Take the energy gap of praseodymium scandium oxide (PrScO3) to be 4.74 eV.

The energy gap in Sr4Ta2O9 amounts to around 4.81 eV.